Laboratory data

By experiment, one obtains for Y6CoGe2S14 (hexagonal, calculated from X-ray cell) a density of 4.162 g/cm³. Measurements on CdO (amorphous, colorless amorphous powder) yield a density of 6.95 g/cm³. Measurements on Se (α, 298 K) yield a density of 4.46 g/cm³. By experiment, one obtains for Cu(UO2)2(PO4)2(H2O)12 (torbernite, specific gravity of mineral) a density of 3.2 g/cm³. Measurements on Ba2NaNb5O15 (tetragonal, 293 K) yield a density of 5.3 g/cm³. By experiment, one obtains for SiO a density of 2.15 g/cm³. By experiment, one obtains for CaS (Fm-3m, oldhamite, specific gravity) a density of 2.58 g/cm³. By experiment, one obtains for CdSe (F-43m, zincblende, 300 K) a density of 5.74 g/cm³. By experiment, one obtains for Be3Al2Si6O18 (beryl, aquamarine) a density of 2.7 g/cm³. By experiment, one obtains for Zn3TeMo6O24(H2O)20 (calculated from lattice parameters) a density of 3.09 g/cm³. Measurements on TmBr3 (rhombohedral) yield a density of 5.02 g/cm³. By experiment, one obtains for Co(NH3)5Cl3 (orthorhombic, relative to water at 25 C, 298 K) a density of 1.819 g/cm³.